{"formula": "C (diamond)", "source": "measured", "thermal conductivity [W/(m K)]": 2600}
{"formula": "Si0.8Ge0.2 (Fd-3m, diamond, 298 K)", "source": "measured", "thermal conductivity [W/(m K)]": 4}
{"formula": "Fe0.879Si0.121 (polycrystal, rapidly quenched, 6.5 wt% Si, 304 K)", "source": "measured", "thermal conductivity [W/(m K)]": 18.8}
{"formula": "C (diamond, 400 K)", "source": "measured", "thermal conductivity [W/(m K)]": 1540}
{"formula": "AlN (film, 322 nm film, 57% N2/Ar, interface resistance separated)", "source": "measured", "thermal conductivity [W/(m K)]": 13.72}
{"formula": "Cu0.89Al0.11 (composition converted from wt%, 293 K)", "source": "measured", "thermal conductivity [W/(m K)]": 82.4}
{"formula": "Al2O3 (sample density 3.8 g/cm3, 293 K)", "source": "measured", "thermal conductivity [W/(m K)]": 29}
{"formula": "Al (298 K)", "source": "measured", "thermal conductivity [W/(m K)]": 216.8}
{"formula": "C (graphite, 1273 K)", "source": "measured", "thermal conductivity [W/(m K)]": 64}
{"formula": "Al2O3", "source": "measured", "thermal conductivity [W/(m K)]": 30.7}
{"formula": "ThO2 (ceramic, 99.9% pure, density 9.7 g/cm3)", "source": "measured", "thermal conductivity [W/(m K)]": 14}
{"formula": "InAs (300 K)", "source": "measured", "thermal conductivity [W/(m K)]": 27.3}
{"formula": "CeO2 (ceramic, bulk density 6.20 g/cm3, 366.5 K)", "source": "measured", "thermal conductivity [W/(m K)]": 10.9}
{"formula": "MgO (ceramic, commercial material, 293 K)", "source": "measured", "thermal conductivity [W/(m K)]": 42}
{"formula": "Cu2.5Mo6S8 (R-3, Chevrel phase, lattice part, 950 K)", "source": "measured", "thermal conductivity [W/(m K)]": 1}
{"formula": "Al70Ni15Co15 (decagonal quasicrystal, in the basal plane, 298 K)", "source": "measured", "thermal conductivity [W/(m K)]": 2.5}
{"formula": "Pt (approximate design value)", "source": "measured", "thermal conductivity [W/(m K)]": 73}
{"formula": "Au (annealed, 273 to 373 K)", "source": "measured", "thermal conductivity [W/(m K)]": 297}
{"formula": "HfB2 (1300 K)", "source": "measured", "thermal conductivity [W/(m K)]": 60}
{"formula": "Y2.91Yb0.09Al5O12 (garnet, 3 mol% Yb-doped)", "source": "measured", "thermal conductivity [W/(m K)]": 7.6}
{"formula": "Bi2Se3 (polycrystal, lattice part, 300 K)", "source": "measured", "thermal conductivity [W/(m K)]": 1.07}
{"formula": "TiN (Fm-3m, rock-salt)", "source": "measured", "thermal conductivity [W/(m K)]": 29.31}
{"formula": "Al2O3 (ceramic, hot pressed, 773 K)", "source": "measured", "thermal conductivity [W/(m K)]": 8.4}
{"formula": "SiO2 (amorphous, transparent silica glass, 400 K)", "source": "measured", "thermal conductivity [W/(m K)]": 1.509}
{"formula": "ZrC (Fm-3m, NaCl type (B1), 2273 K)", "source": "measured", "thermal conductivity [W/(m K)]": 43.1}
{"formula": "Ta (1200 K)", "source": "measured", "thermal conductivity [W/(m K)]": 61.1}
{"formula": "CdS (P63mc, greenockite, 300 K)", "source": "measured", "thermal conductivity [W/(m K)]": 27}
{"formula": "Ag (fcc)", "source": "measured", "thermal conductivity [W/(m K)]": 410}
{"formula": "Ge15Sb29Te56 (bulk sample)", "source": "measured", "thermal conductivity [W/(m K)]": 2}
{"formula": "Fe (polycrystal, coarse-grained, grain size 10^6 um2, 80 K)", "source": "measured", "thermal conductivity [W/(m K)]": 184}
{"formula": "Al2O3 (ceramic, 99+% alumina, sintered, 366 K)", "source": "measured", "thermal conductivity [W/(m K)]": 25.1}
{"formula": "SiO2 (polycrystal, α-quartz, 298 K)", "source": "measured", "thermal conductivity [W/(m K)]": 7.69}